Values from experiment

formula, source, diffusion coefficient [cm²/s]
"Zr(KPO4)2(H2O)3 (self-diffusion in ion exchanger, for K, 338 K)", measured, 3.3e-11
"Ge (mobile Ni species with level at Ev + 0.14 eV, derived from drift mobility, for Ni, 298 K)", measured, 5.1e-15
"SiO2 (amorphous, for H2O, 1473 K)", measured, 5e-10
"Fe (Im-3m, α (bcc), for Co, 1073 K)", measured, 1.5e-12
"Fe (δ, dilute solution, for O, 1723 K)", measured, 4.1e-05
"Cu0.9Ni0.1 (Cu-Ni solid solution, 10 at.% Ni, for Ni, 1273 K)", measured, 4e-10
"CoFe2O4 (self-diffusion, for Fe, 1403 K)", measured, 1e-11
"Cu2S (β (high chalcocite), self-diffusion, approximate value, for Cu, 407 K)", measured, 6e-07
"B (polycrystal, fine crystalline material, low-concentration range, under hydrogen, for Mn, 2308 K)", measured, 4e-06
"Cr2O3 (lattice diffusion, oxygen activity 2e-6, for Cr, 1573 K)", measured, 2.8e-16
"CoS (polycrystal, for Co, 1023 K)", measured, 2.7e-08
"GaAs (Si3N4-capped anneal, Cr redistribution toward surface, for Cr, 1123 K)", measured, 8.7e-12
"Ti (Im-3m, β, partial diffusion coefficient, for Fe, 1273 K)", measured, 2.9e-08
"SiO2 (amorphous, film, for Ga, 1373 K)", measured, 5.2e-11
"Si (film, inside grains of polysilicon, implanted As, 4.9 h diffusion, for As, 1073 K)", measured, 9e-17
"SiC (effective, slow branch, for Ga, 2073 K)", measured, 2.5e-14